Measured properties

[measured] PbZr0.75Ti0.25O3 (ceramic, doped with 1 mol% Nb2O5): static permittivity = 380
[measured] HfO2 (film, 56 nm film, laser ablated, max 200 C, approximate): static permittivity = 18.5
[measured] AlN (constant stress, along c): static permittivity = 9.5
[measured] PbIn0.14Mg0.1333Nb0.4067Ti0.32O3 (ceramic, <001> textured 97%, contains 5% BaTiO3 templates, along [001]): static permittivity = 2400
[measured] PbMoO4 (I41/a, along a): static permittivity = 34
[measured] Zr0.72Y0.28O1.862 (cubic, 298 K): static permittivity = 26
[measured] LaBO3 (ceramic, microwave frequency, sintered at about 1200 C): static permittivity = 12.5
[measured] Al2O3 (at 0.1 GHz): static permittivity = 9.4
[measured] Bi0.5Pb0.5Sm0.1Fe0.4Ti0.5O3 (ceramic, tetragonal perovskite, at 10 kHz, 298 K): static permittivity = 517.33
[measured] GaAs (at 10 GHz): static permittivity = 12.9
[measured] Fe2O3 (hematite, at radio frequency): static permittivity = 25
[measured] Pb(Mg0.2467Nb0.4933Ti0.26)O3 (Mn-doped): static permittivity = 660
[measured] PbZr0.45Ti0.55O3 (film, sputtered, along polarisation direction): static permittivity = 400
[measured] PbTe (2e+17 carriers per cm³, n-type, lattice part, at 580-965 GHz, 4.2 K): static permittivity = 1210
[measured] Sr(NO3)2 (at 167 kHz): static permittivity = 5.33
[measured] SiO2 (amorphous, film, thermal oxide, approximate): static permittivity = 3.9
[measured] BaGa2Ge2O8 (P21/c, ceramic, P21/a, at ~13 GHz, 98% dense): static permittivity = 7
[measured] Ca(Li0.333Nb0.667)0.7Sn0.3O3 (ceramic, orthorhombic perovskite, CaTiO3 type, at 11-13 GHz, oxygen-deficient O3-δ, sintered 1150 °C for 5 h, not corrected for porosity): static permittivity = 23.5
[measured] ZnO (film, film on glass or sapphire, SAW material): static permittivity = 8.5
[measured] BN (film, CVD, stoichiometric): static permittivity = 5.75
[measured] CaTiO3 (ceramic, at microwave frequency): static permittivity = 170
[measured] AlP (cubic): static permittivity = 9.9
[measured] LiTaO3 (constant stress (unclamped), along c): static permittivity = 45
[measured] Al6Si2O13 (mullite, microwave or radio frequency): static permittivity = 7